Laboratory data

When Fe2SiO4 (500 K) is measured, the shear modulus is 48.8 GPa.